Values from experiment

[experimental] FeCO3 (average of literature values for better specimens): Néel temperature = 38 K
[experimental] La0.5Ca0.5MnO3 (CE-type, coincides with charge ordering, from ferromagnetic state): Néel temperature = 135 K
[experimental] CoTiO3 (R-3, ilmenite): Néel temperature = 37 K
[experimental] NpCo2 (polycrystal, Laves phase): Néel temperature = 15 K
[experimental] Mn2.8Fe0.2Si (Heusler type): Néel temperature = 23 K
[experimental] La2CuO4 (approximate value): Néel temperature = 300 K
[experimental] YbFeO3 (orthoferrite, canted antiferromagnet, printed as Tc): Néel temperature = 631 K
[experimental] K3Fe2Cu3F15 (P4/mbm): Néel temperature = 85 K
[experimental] FeCl3: Néel temperature = 8.6 K
[experimental] NdNi2Ge2: Néel temperature = 20 K
[experimental] MnTe (hexagonal layered lattice of magnetic ions): Néel temperature = 307 K
[experimental] Fe(OH)SO4: Néel temperature = 111 K
[experimental] NdMn1.6Cr0.4Si2 (Mn sublattice ordering): Néel temperature = 260 K
[experimental] DyRu4P12 (Im-3, filled skutterudite): Néel temperature = 15 K
[experimental] CsMnBr3 (from critical power-law description of magnetic peak intensity): Néel temperature = 8.3 K
[experimental] TmRh4B4: Néel temperature = 0.7 K